Experimental results

- Al2O3 (approximate value, dense): Young's modulus (lab-measured) 415 GPa
- SiO2 (quartz): Young's modulus (lab-measured) 83 GPa
- SiC (ceramic, commercial seal-face grade, density 3.1 g/cm3): Young's modulus (lab-measured) 410 GPa
- W (quasi-isotropic, 298 K): Young's modulus (lab-measured) 409.83 GPa
- GaP (derived from single-crystal elastic constants, along [011]): Young's modulus (lab-measured) 144.7 GPa
- TiFe0.125Co0.875Sb0.875Sn0.125 (polycrystal): Young's modulus (lab-measured) 191.8 GPa
- Ni (hard temper, typical value, 293 K): Young's modulus (lab-measured) 219.2 GPa
- TiC: Young's modulus (lab-measured) 496 GPa
- SiC (ceramic, mirror substrate material): Young's modulus (lab-measured) 455 GPa
- SiC (VLS whiskers): Young's modulus (lab-measured) 580 GPa
- Bi2Te2.7Se0.3 (polycrystal, nominal composition, Te-deficient, n-type): Young's modulus (lab-measured) 33.58 GPa
- Ag: Young's modulus (lab-measured) 79.4 GPa
- Fe (300 K): Young's modulus (lab-measured) 213.6 GPa
- ZrC: Young's modulus (lab-measured) 402 GPa
- Ag: Young's modulus (lab-measured) 77.6 GPa
- Ce (γ, 298 K): Young's modulus (lab-measured) 33.6 GPa